Values from experiment

[lab-measured] KAl(SeO4)2(H2O)12 (at 589 nm, alum): refractive index = 1.5